Measured properties

Researchers measured Li2SiF6(H2O)2 (at 589 nm, least principal value) and found that its refractive index is 1.296.
When Na4P2O7 (at 589 nm, least principal value) is measured, the refractive index is 1.475.
Researchers measured AlSb (optical region) and found that its refractive index is 3.2.
Researchers measured CO2 (at 589 nm, solid) and found that its refractive index is 1.41.
When Si3N4 (amorphous, film, LPCVD at 850 C, NH3/SiH4 = 8.86) is measured, the refractive index is 1.999.
Researchers measured Cs4Th(NCS)8(H2O)2 (P21/c, at 589 nm, monoclinic, middle principal value) and found that its refractive index is 1.688.
When P (at 589 nm, red, ditetragonal dipyramidal, along c) is measured, the refractive index is 3.15.
When KAl2(PO4)2F(H2O)4 (at 589 nm, greatest principal value) is measured, the refractive index is 1.533.
When Au (at 532 nm) is measured, the refractive index is 0.406.
Researchers measured KAlSi3O8 (at 589 nm, microcline, average of mineral's range, middle principal value) and found that its refractive index is 1.518.
When Mg9(SiO4)4(OH)2 (P21/c, at 589 nm, clinohumite, middle principal value) is measured, the refractive index is 1.641.
When Mg5F2Si2O8 (at 589 nm, least principal value) is measured, the refractive index is 1.582.
Researchers measured Mg7Si8O22F2 (at 589 nm, greatest principal value) and found that its refractive index is 1.598.
When KGd(SO4)2(H2O) (at 589 nm, least principal value) is measured, the refractive index is 1.56.
Researchers measured Na2SO3 (P-3, at 589 nm, along c) and found that its refractive index is 1.515.
Researchers measured LiI (extrapolated to infinite wavelength) and found that its refractive index is 1.906.
Researchers measured CsI (at 10000 nm, approximate value, near 1000 cm-1, 298 K) and found that its refractive index is 1.74.
Researchers measured Al12(VO)2V6O35(H2O)30 (at 589 nm, satpaevite, greatest principal value) and found that its refractive index is 1.69.
Researchers measured SiC (at 488 nm, along c) and found that its refractive index is 2.7423.
Researchers measured H4(NH4)2Al2(PO4)4(H2O)1 (at 589 nm, greatest principal value) and found that its refractive index is 1.597.
When Pt (at 630 nm) is measured, the refractive index is 2.93.
When GaAs (at 1300 nm) is measured, the refractive index is 3.4.
Researchers measured CdS (at 1400 nm) and found that its refractive index is 2.31.
Researchers measured CaAl4O7 (at 589 nm, monoclinic, greatest principal value) and found that its refractive index is 1.654.
Researchers measured CeO2 (film, average over 0.4-5 um) and found that its refractive index is 2.2.
Researchers measured SrF2 (nominal over transparency range) and found that its refractive index is 1.44.
Researchers measured LiTbF4 (at 325 nm, 300 K) and found that its refractive index is 1.493.
Researchers measured MnS (Fm-3m, at 671 nm, alabandite) and found that its refractive index is 2.7.
When Al2O3 (R-3c, at 706.5 nm, ruby, ruby, 0.05 wt% Cr, in the basal plane, 295 K) is measured, the refractive index is 1.763.
When Ca3(PO4)2 (at 589 nm, middle principal value) is measured, the refractive index is 1.5891.
Researchers measured Mg2SiO4 (at 589 nm, forsterite, mineral, 0-10 mol% fayalite, greatest principal value) and found that its refractive index is 1.67.
When TlIO3 (at 532 nm, along c, 298 K) is measured, the refractive index is 1.87.